[lab-measured] K2SO4: melting point = 1341 K
[lab-measured] HBr (solid): melting point = 184.3 K